{"formula": "Al (polycrystal, hard drawn, electrical conductor grade)", "source": "lab-measured", "linear thermal expansion coefficient [10⁻⁶/K]": 23}
{"formula": "Sc (polycrystal, α, 298 K)", "source": "lab-measured", "linear thermal expansion coefficient [10⁻⁶/K]": 10.2}
{"formula": "Co (hexagonal, 293 K)", "source": "lab-measured", "linear thermal expansion coefficient [10⁻⁶/K]": 12.3}
{"formula": "Cu (commercially pure wrought copper, C10100-C10300, 293 to 473 K)", "source": "lab-measured", "linear thermal expansion coefficient [10⁻⁶/K]": 17.3}